Laboratory data

[experimental] NiMn2O4: Curie-Weiss temperature = -392 K
[experimental] Pd0.97Gd0.03: Curie-Weiss temperature = 2 K
[experimental] Mn2VO(PO4)2(H2O) (Curie-Weiss fit over 150-300 K): Curie-Weiss temperature = -46 K
[experimental] Ho (along a): Curie-Weiss temperature = 88 K
[experimental] NpBe13: Curie-Weiss temperature = -42 K
[experimental] CuBr2 (powder): Curie-Weiss temperature = -246 K
[experimental] Au0.988Co0.012: Curie-Weiss temperature = -197 K
[experimental] FeS: Curie-Weiss temperature = -1160 K
[experimental] GdBa2Cu3O7 (ceramic, normal state, 315 mT, oxygen content given only as O(9-y)): Curie-Weiss temperature = -18 K
[experimental] Er0.75Pr0.25 (polycrystal): Curie-Weiss temperature = 23.3 K
[experimental] YbInCu4 (Curie-Weiss fit, high-temperature phase): Curie-Weiss temperature = -7.2 K
[experimental] FeSO4(H2O)7: Curie-Weiss temperature = -3 K
[experimental] RbFe3(SO4)2(OH)6 (jarosite): Curie-Weiss temperature = -829 K
[experimental] U0.80Gd0.20Al2: Curie-Weiss temperature = 20 K
[experimental] ZnMn0.5Ga1.5O4 (spinel): Curie-Weiss temperature = -95 K
[experimental] (N2H6)2CrCl6: Curie-Weiss temperature = -74 K